Experimental results

composition	melting point (lab-measured) [°C]
La(NO3)3(H2O)5	40
CaBr2 (Pnnm)	742
Cu (commercial purity, electrolytic (ETP))	1080
KAg(NO3)2	125
Cs	27
Ce2O3 (trigonal)	2177
MgCl2(H2O)6 (C2/m, bischofite, melts with decomposition)	117
DyCl3(H2O)6	162